Measured properties

compound & method & elastic constant C15 [GPa] \\
\hline
CaMgSi2O6 (diopside) & experiment & 19 \\